According to lab measurements, BCN (powder, hexagonal, sample 2 of 3) has a unit cell of a = 2.506 Å, c = 6.765 Å.
In the laboratory, Nb5Si3 (P63/mcm, D8_8) shows a unit cell of a = 7.52 Å, c = 5.24 Å.
According to lab measurements, (NH4)2SrFe(NO2)6 (J2_1 or related) has a unit cell of a = 10.36 Å.
According to lab measurements, CoCl2(H2O)4 has a unit cell of b = 9.342 Å, c = 6.056 Å.